Values from experiment

In the laboratory, SnO2 (P42/mnm, film, rutile, 1s, lattice oxygen, film from annealed nanoparticle colloid, for O) shows a core-level binding energy of 530.7 eV. In the laboratory, Si (Si 2p, p-type bulk silicon, for Si) shows a core-level binding energy of 99.4 eV. According to lab measurements, CoOOH (Co 3p (1/2, 3/2 unresolved), for Co) has a core-level binding energy of 61.3 eV. According to lab measurements, MoSi2 (2p, for Si) has a core-level binding energy of 99.56 eV. According to lab measurements, Fe3(PO4)2(H2O)8 (powder, vivianite, 2p3/2, partly oxidised sample, C 1s at 284.6 eV, for P) has a core-level binding energy of 133.4 eV. According to lab measurements, Ni(OH)2 (2p1/2, for Ni) has a core-level binding energy of 874.1 eV. In the laboratory, In (film, 3d5/2, for In) shows a core-level binding energy of 444.1 eV. In the laboratory, MnO2 (3s, high-energy multiplet component, for Mn) shows a core-level binding energy of 88.4 eV.